Values from experiment

K2IrBr6 (relative to Ir metal, for Ir, 4.2 K) by measurement -> isomer shift -1.1 mm/s
Ba0.5Dy0.5CoO3 (orthorhombic, low-energy line, 57Co-doped sample as source, against 310 stainless steel, for Fe, 580 K) by measurement -> isomer shift -0.11 mm/s
NaTaO3 (powder, relative to Ta metal, 6.2 keV 181Ta resonance, for Ta) by measurement -> isomer shift -13.3 mm/s
K2OsO2(OH)4 (69.6 keV line of 189Os, relative to 189Ir metal source, for Os) by measurement -> isomer shift -0.009 mm/s
MnS (Fm-3m, powder, alabandite, relative to alpha-Fe; natural sample, 0.83 mass% Fe2+ impurity on Mn site, for Fe, 298 K) by measurement -> isomer shift 0.954 mm/s
FeOOH (β, relative to sodium nitroprusside, for Fe, 300 K) by measurement -> isomer shift 0.64 mm/s
Fe2F5(H2O)7 (Fe3+ second of two fitted sites, relative to metallic iron at RT, for Fe, 298 K) by measurement -> isomer shift 0.459 mm/s
InSb (against CaSnO3 (121Sb), for Sb, 80 K) by measurement -> isomer shift -8.65 mm/s
C (diamond, vs alpha-Fe; dilute implanted 57Fe, substitutional site, HTHP diamond, for Fe, 298 K) by measurement -> isomer shift -0.81 mm/s
SnF2 (orthorhombic, relative to α-Sn, for Sn) by measurement -> isomer shift 1.2 mm/s
Zr3Fe (metastable, unknown structure, relative to α-Fe; site FeI, for Fe, 298 K) by measurement -> isomer shift -0.225 mm/s
FeZn13 (C2/m, powder, zeta, relative to alpha-Fe at 300 K; 7.04 at% Fe, for Fe, 300 K) by measurement -> isomer shift 0.489 mm/s
EuY2Se4 (151Eu, Eu2+, against Eu2O3, for Eu, 298 K) by measurement -> isomer shift -13.8 mm/s
IF7 (129I, relative to ZnTe, for I, 90 K) by measurement -> isomer shift -4.56 mm/s
Sn3(OH)4(NO3)2 (relative to alpha-Sn, for Sn) by measurement -> isomer shift 1.43 mm/s
LiTaO3 (powder, relative to Ta metal absorber, for Ta, 298 K) by measurement -> isomer shift -24.04 mm/s